{"formula": "Gd18Fe70Ni12 (amorphous, film, measured at 18 kG, near compensation, 4.2 K)", "source": "experimental", "saturation magnetisation [T]": 0.09}
{"formula": "Fe3Si (film, approximate, polycrystalline, sputtered at low rate, 298 K)", "source": "experimental", "saturation magnetisation [T]": 1.16}
{"formula": "Fe3O4 (magnetite, 273 K)", "source": "experimental", "saturation magnetisation [T]": 0.563}
{"formula": "Fe0.942Si0.058 (polycrystal, saturation induction, sintered, 3% Si taken as wt%)", "source": "experimental", "saturation magnetisation [T]": 2}
{"formula": "Ni0.3Zn0.7Fe2O4", "source": "experimental", "saturation magnetisation [T]": 0.402}
{"formula": "CoFe2O4 (bulk, 0 K)", "source": "experimental", "saturation magnetisation [T]": 0.603}
{"formula": "Fe (extrapolated to 0 K, 0 K)", "source": "experimental", "saturation magnetisation [T]": 2.193}
{"formula": "Fe (Im-3m, bcc)", "source": "experimental", "saturation magnetisation [T]": 2.149}
{"formula": "Eu3Fe5O12 (Ia-3d, garnet, 293 K)", "source": "experimental", "saturation magnetisation [T]": 0.116}
{"formula": "Y3Fe5O12 (garnet, approximate, limit towards 0 K, 0 K)", "source": "experimental", "saturation magnetisation [T]": 0.246}
{"formula": "BaFe12O19 (hexagonal ferrite)", "source": "experimental", "saturation magnetisation [T]": 0.45}
{"formula": "Co0.8Cr0.2 (film, hcp, typical of sputtered films)", "source": "experimental", "saturation magnetisation [T]": 0.503}